## H2 (solid, triple point, normal hydrogen (75% ortho))
Experimental results
melting point: 13.95 K

## TaBe12 (tetragonal)
Experimental results
melting point: 2122 K

## TeF4
Experimental results
melting point: 403 K

## Al (Fm-3m, fcc)
Experimental results
melting point: 933.61 K

## SnSe2
Experimental results
melting point: 923.15 K

## GeO2 (crystal I)
Experimental results
melting point: 1388 K

## CdF2
Experimental results
melting point: 1345 K

## Nb (bcc)
Experimental results
melting point: 2745 K

## PF2Cl
Experimental results
melting point: 108.2 K

## CaWO4 (tetragonal)
Experimental results
melting point: 1855 K

## BaCd(PO3)4 (P21/c, congruent)
Experimental results
melting point: 1089 K

## ZnF2
Experimental results
melting point: 1220 K

## Np
Experimental results
melting point: 921.15 K

## H2S (I, triple point)
Experimental results
melting point: 187.57 K

## InS (orthorhombic)
Experimental results
melting point: 965.15 K

## TaC (Fm-3m, B1)
Experimental results
melting point: 4270 K

## Ru
Experimental results
melting point: 2600 K

## OF2 (solid)
Experimental results
melting point: 50 K

## ZnO (P63mc, wurtzite)
Experimental results
melting point: 2250 K

## KAlSi3O8
Experimental results
melting point: 1420 K

## ZnK2P2O7 (incongruent)
Experimental results
melting point: 951 K

## Zn3P2
Experimental results
melting point: 1466 K

## Sb
Experimental results
melting point: 903.89 K

## K
Experimental results
melting point: 339 K